formula & method & density [g/cm³] \\
\hline
NaSm3GeS7 (hexagonal, calculated from X-ray cell, 100 K) & experiment & 5.2 \\
PdAl2Cl8 (P21/c) & experiment & 2.4 \\
Se (trigonal, 298 K) & experiment & 4.8 \\
Ne (solid, solid at melting point, 24.56 K) & experiment & 1.4 \\
InSb (F-43m, powder, sphalerite, calculated from lattice parameter, 293 K) & experiment & 5.8 \\
Cu1.93S (djurleite) & experiment & 5.6 \\
Na10NbGaAs6 (monoclinic, calculated from X-ray cell, 200 K) & experiment & 3.3 \\
B (298 K) & experiment & 2.5 \\